Experimental results

ZrI4 (298 K) | experimental | heat capacity 127.8 J/(mol K)
Mn3AlC (305.15 K) | experimental | heat capacity 124.4 J/(mol K)